Measured properties

By experiment, one obtains for Fe0.507V0.493 (polycrystal, 47 wt% V, for V, 1503 to 1593 K) a diffusion prefactor D0 of 45 cm²/s. By experiment, one obtains for Ti (polycrystal, β, high-activation-energy term of two-exponential fit, for Sn, 1223 to 1873 K) a diffusion prefactor D0 of 9.5 cm²/s. Measurements on ZrO2 (monoclinic, spheres, 300 Torr oxygen, for O) yield a diffusion prefactor D0 of 0.0097 cm²/s. By experiment, one obtains for Zr (α, for H, 548 to 973 K) a diffusion prefactor D0 of 0.007 cm²/s. By experiment, one obtains for Ti (polycrystal, β, second term (A2) of two-exponential fit, for Mn, 1203 to 1923 K) a diffusion prefactor D0 of 0.0061 cm²/s. Measurements on Si (interstitial diffuser, for S, 1323 to 1643 K) yield a diffusion prefactor D0 of 0.92 cm²/s. By experiment, one obtains for GaSb (F-43m, zinc blende, for Sn, 593 to 923 K) a diffusion prefactor D0 of 2.4e-05 cm²/s. By experiment, one obtains for Mg (chemical diffusion, dilute solute, for Ce, 773 to 871 K) a diffusion prefactor D0 of 450 cm²/s. By experiment, one obtains for Ge (interstitial solute, for He) a diffusion prefactor D0 of 0.0061 cm²/s. By experiment, one obtains for Pd0.77Ag0.23 (film, 8.5 um sputtered membrane, after air treatment, for H, 573 to 673 K) a diffusion prefactor D0 of 0.0017 cm²/s. By experiment, one obtains for PbSe (slow component, for Na, 673 to 1123 K) a diffusion prefactor D0 of 15 cm²/s. Measurements on U0.9035Nb0.0965 (for U, 1073 to 1313 K) yield a diffusion prefactor D0 of 0.00017 cm²/s.